formula	electronic permittivity (experimental)
GaP (optical dielectric constant)	9.1
HgTe	14
InGaZnO4	3.6
NaI (Fm-3m, NaCl structure, 290 K)	3
AlP (optical dielectric constant)	8
ZnS	5.2
Pb0.61Sn0.39Te (8e+17 carriers per cm³, p-type, 300 K)	50
In2O3 (film, doped with 2 at% Eu, sprayed film)	3.9